Values from experiment

formula, source, refractive index
"Y2SiO5 (monoclinic C2/c, along a)", experimental, 1.782
"K2CO3 (at 589 nm, monoclinic)", experimental, 1.531